## NaFeO2 (Pna21, β, weak ferromagnet)
Lab-measured results
Curie temperature: 723 K

## Sr2IrO4 (I41/acd, layered perovskite, approximate; weak ferromagnetism from canted antiferromagnetic order)
Lab-measured results
Curie temperature: 225 K

## ErRh4B4
Lab-measured results
Curie temperature: 0.9 K

## Gd5Si4 (Pnma, orthorhombic Gd5Si4 type)
Lab-measured results
Curie temperature: 335 K

## EuOs4Sb12 (Im-3, filled skutterudite)
Lab-measured results
Curie temperature: 9 K

## CrO2 (P42/mnm, rutile)
Lab-measured results
Curie temperature: 386.5 K

## Mn5Ge2 (powder, κ, low-temperature phase, ferrimagnetic, 28.6 at% Ge)
Lab-measured results
Curie temperature: 710 K

## Fe3Ge (P63/mmc, hexagonal D0_19 (ε))
Lab-measured results
Curie temperature: 665 K